Experiment gives Mg5(CO3)4(OH)2(H2O)4 (hydromagnesite) a monoclinic angle β of 114.5 °. Experiments find that Ca4MgAl4(PO4)6(OH)4(H2O)12 (montgomeryite) has a monoclinic angle β of 91.47 °. Experiments find that CuMnF6 (monoclinic) has a monoclinic angle β of 92.1 °. Experiment gives Pu (β, body-centred monoclinic) a monoclinic angle β of 92.13 °. Experiments find that Mn2SnS4(N2H4)5 (monoclinic) has a monoclinic angle β of 90.588 °. Experiment gives Ca5(AsO3OH)2(AsO4)2(H2O)5 (vladimirite) a monoclinic angle β of 82.7 °. Experiments find that Ag4CdGe2S7 (monoclinic) has a monoclinic angle β of 93.589 °. Experiment gives CoSO4(H2O)4 (aplowite) a monoclinic angle β of 90.5 °. Experiments find that Cs3BAs2 (monoclinic) has a monoclinic angle β of 110.62 °. Experiments find that Cs3Cu3Cl8OH (monoclinic, 173 K) has a monoclinic angle β of 114.85 °. Experiment gives GdNi2B2 (298 K) a monoclinic angle β of 126.8 °. Experiment gives (NPCl2)8 (monoclinic) a monoclinic angle β of 111 °. Experiment gives KAlGe3O8 (high sanidine, 298 K) a monoclinic angle β of 115.95 °. Experiment gives Al2(UO2)3(PO4)2(OH)6(H2O)10 (phuralumite, monoclinic) a monoclinic angle β of 112 °. Experiments find that (NH4)2Pr(NO3)5(H2O)4 (C2/c setting) has a monoclinic angle β of 101.78 °. Experiment gives Mg3(AsO4)2(H2O)8 (hoernesite) a monoclinic angle β of 104.9 °. Experiment gives Ag7Fe3(As2O7)4 (monoclinic) a monoclinic angle β of 93.465 °. Experiments find that (NH3OH)Cl (solid, monoclinic) has a monoclinic angle β of 120.8 °. Experiment gives KYbP4O12(H2O)6 a monoclinic angle β of 90.64 °. Experiments find that BaBiO3 (monoclinic) has a monoclinic angle β of 90.16 °. Experiments find that Cr(HP2O7)(NH3)3(H2O)(H2O)2 (mer isomer) has a monoclinic angle β of 103.92 °. Experiments find that Ni2InP (monoclinic) has a monoclinic angle β of 95 °. Experiments find that Cs3.8Ca1.2Al6.1Si29.7O72(H2O)19 (clinoptilolite (heulandite type), Cs-exchanged) has a monoclinic angle β of 116.36 °. Experiment gives KAlSi3O8 (potassium feldspar, monoclinic) a monoclinic angle β of 115.99 °.